formula	unit cell (lab-measured)
PbYb3Nb6Cl15O6 (powder, cubic)	a = 13.84 Å
Ti40Al12Nb18Si30 (hexagonal Ti5Si3 type, reaction-layer grain, composition from EDS)	a = 7.8 Å, c = 5 Å